Experimental results

By experiment, one obtains for Ag3Mn2Pb4Sb7As4S24 (P21/c, at 586.6 nm, oyonite, Rmax of bireflectant section) a reflectance of 38 %.

Measurements on Hg3(CO3)(OH)(H2O)2 (Pbca, at 470 nm, peterbaylissite, R1, lower of two polarised values, in air) yield a reflectance of 11.4 %.

Measurements on Pb2Bi2S5 (Pnma, at 580 nm, cosalite, R1, lower polarised reflectance) yield a reflectance of 40.5 %.

Measurements on PbCu4FeBiS6 (at 589 nm, miharaite, R2 of anisotropic section) yield a reflectance of 32.6 %.

By experiment, one obtains for Cu6Fe2SnS8 (P-4m2, at 640 nm, mawsonite, R1, polished section) a reflectance of 31.5 %.

By experiment, one obtains for NiTe2 (P-3m1, at 700 nm, melonite, R2 of bireflectance pair, polished section) a reflectance of 66 %.

Measurements on Au (at 257 nm) yield a reflectance of 28 %.

Measurements on PdBi2 (C2/m, at 420 nm, froodite, R2, higher of two polarisations, natural mineral) yield a reflectance of 52.9 %.

Measurements on Fe2O3 (R-3c, at 625 nm, hematite, mean of natural grains, unpolarised, specular) yield a reflectance of 26 %.

By experiment, one obtains for Na0.3CrS2(H2O) (at 420 nm, schöllhornite, R2, higher value of bireflectant section) a reflectance of 17 %.

By experiment, one obtains for Bi2Se3 (R-3m, at 400 nm, paraguanajuatite, R2, higher of two polarisations, natural mineral) a reflectance of 51.7 %.

Measurements on Fe (at 400 nm, polished surface, 293 K) yield a reflectance of 53 %.

By experiment, one obtains for AgBr (at 83000 nm, residual-ray band) a reflectance of 25.9 %.

Measurements on Ag (film, at 650 nm, chemically deposited) yield a reflectance of 95.9 %.

Measurements on Cu6TlSe4 (at 640 nm, sabatierite, R2 of anisotropic section) yield a reflectance of 24.8 %.

By experiment, one obtains for Zn (at 630 nm) a reflectance of 77.4 %.